In the laboratory, Nd shows a Debye temperature of 163 K.
In the laboratory, Co (resistivity) shows a Debye temperature of 380 K.
In the laboratory, NH4Cl (CsCl type, elastic) shows a Debye temperature of 270 K.
In the laboratory, In (limit at 0 K, elastic) shows a Debye temperature of 111.3 K.
In the laboratory, Cu (Debye function fitted to specific heat over a wide temperature range, calorimetric) shows a Debye temperature of 309 K.
According to lab measurements, GaSb (elastic) has a Debye temperature of 233 K.
In the laboratory, Al55.0Li35.8Cu9.2 (icosahedral quasicrystal (Bergman-type), calorimetric) shows a Debye temperature of 359 K.
According to lab measurements, Ag (from elastic constants extrapolated to 0 K, elastic, 0 K) has a Debye temperature of 226.5 K.
According to lab measurements, Ge (from elastic constants, T to 0 K, elastic) has a Debye temperature of 373 K.
According to lab measurements, TiC has a Debye temperature of 916 K.
In the laboratory, SiC (F-43m, 3C) shows a Debye temperature of 1122 K.
In the laboratory, Cr (calorimetric) shows a Debye temperature of 485 K.